Measured properties

Nd (for Nd) by measurement -> effective paramagnetic moment 3.49 μB